Experimental results

formula & method & resistivity [μΩ cm] \\
\hline
In (ideal, residual resistivity subtracted, 250 K) & experiment & 7.2 \\
Au0.684Pd0.316 (80 wt% Au, 350 K) & experiment & 13 \\
Pb (conductivity, cable sheath lead, 293 K) & experiment & 21 \\
Li (ideal, residual resistivity subtracted, 273 K) & experiment & 8.5 \\